Experimental results

ZnS (F-43m, at 589 nm, sphalerite, yellow light) was studied experimentally, and its refractive index equals 2.3692.